Cu₂BaSiSe₄
Band gap: 2.62 eV

Sc₅Si₃
Band gap: 0 eV